[experimental] MoSe2 (monolayer, 2H, exfoliated on SiO2): exciton binding energy = 0.5 eV
[experimental] AgBr (direct exciton, from absorption line-shape analysis, 4.2 K): exciton binding energy = 0.16 eV
[experimental] Ge: exciton binding energy = 0.0042 eV
[experimental] KBr: exciton binding energy = 0.7 eV
[experimental] AgI: exciton binding energy = 0.05 eV
[experimental] HgI2 (E perpendicular to c, 4.2 K): exciton binding energy = 0.029 eV
[experimental] AgCl: exciton binding energy = 0.04 eV